Reported measurements

- Tb(Rh0.75Ir0.25)4B4 (P42/nmc, CeCo4B4 type): superconducting temperature (measured) 0.3 K
- SnMo6S8: superconducting temperature (measured) 13 K